Reported measurements

CoCl2 (298 K) by measurement -> formation enthalpy -321.75 kJ/mol
HgO (red, 298 K) by measurement -> formation enthalpy -90.83 kJ/mol
KHg by measurement -> formation enthalpy -54.4 kJ/mol
PbCl2 (Pnma, PbCl2 type, 298 K) by measurement -> formation enthalpy -359 kJ/mol
CoSi2 (Fm-3m, CaF2 structure (C1), 298 K) by measurement -> formation enthalpy -103 kJ/mol
NbC0.913 (298 K) by measurement -> formation enthalpy -129.9 kJ/mol
MgV2O6 (298 K) by measurement -> formation enthalpy -2208.3 kJ/mol
AgTlTe (298 K) by measurement -> formation enthalpy -63.6 kJ/mol
Ba(NO2)2(H2O) (298.15 K) by measurement -> formation enthalpy -1065 kJ/mol
VI2 (298 K) by measurement -> formation enthalpy -263.6 kJ/mol
PdCl2 (298 K) by measurement -> formation enthalpy -184 kJ/mol
SnI2 (298 K) by measurement -> formation enthalpy -143.8 kJ/mol
Ni(N3)2(H2O) by measurement -> formation enthalpy 190 kJ/mol
Li2WO4 (hexagonal, 298 K) by measurement -> formation enthalpy -1603.7 kJ/mol
Mg3P2 (cubic) by measurement -> formation enthalpy -466 kJ/mol
Mg2Sn (Fm-3m, fluorite structure, relative to gray tin) by measurement -> formation enthalpy -74 kJ/mol
CrBr2 (monoclinic, 298 K) by measurement -> formation enthalpy -302.1 kJ/mol
Y2O3 (Sc2O3 type, 298 K) by measurement -> formation enthalpy -1905 kJ/mol
BaO (298 K) by measurement -> formation enthalpy -558 kJ/mol
MoS3 (298 K) by measurement -> formation enthalpy -256.1 kJ/mol
HfC (298 K) by measurement -> formation enthalpy -225.9 kJ/mol
B2O3 (298 K) by measurement -> formation enthalpy -1270.4 kJ/mol
NH4Cl (cubic, 293 K) by measurement -> formation enthalpy -315.4 kJ/mol
(NH4)2SO4 (298 K) by measurement -> formation enthalpy -1180.1 kJ/mol